Laboratory data

compound	standard entropy (experimental) [J/(mol K)]
Pd4S (298 K)	180
Sc (P63/mmc, Mg type, 298 K)	34
FeBr3 (R-3, 298 K)	173.6
Ge (marked uncertain, 298 K)	31.1